Experimental results

CaF2 (Fm-3m, fluorite (β), to orthorhombic α phase (D2h16), increasing pressure, 300 K) by measurement -> transition pressure 8.5 GPa
Ge (simple hexagonal, to dhcp, on pressure increase, 298 K) by measurement -> transition pressure 102 GPa
AlPO4 (P3221, α (berlinite), to orthorhombic Cmcm, approximate) by measurement -> transition pressure 13 GPa
Rb (to Rb-III, 300 K) by measurement -> transition pressure 14.3 GPa
NaCl (Fm-3m, B1 (rocksalt), to B2 (CsCl) structure) by measurement -> transition pressure 30 GPa
Ge (oC16 (Si type), to hcp (hP2, Mg type), 298 K) by measurement -> transition pressure 160 GPa
K2Zn(SO4)2 (solid-solid transition, phases not named, 452 K) by measurement -> transition pressure 0.195 GPa
InP (F-43m, zincblende, to NaCl structure, on loading) by measurement -> transition pressure 10.8 GPa
SmTe (semiconducting, to metallic state) by measurement -> transition pressure 4.5 GPa
CdTe (ZnS type, to NaCl or NiAs type, coordination 4 to 6) by measurement -> transition pressure 3.4 GPa
AgI (between modifications II and III, 303 K) by measurement -> transition pressure 0.2942 GPa
SrF2 (Fm-3m, fluorite (β), to orthorhombic α phase (D2h16), increasing pressure, 300 K) by measurement -> transition pressure 5 GPa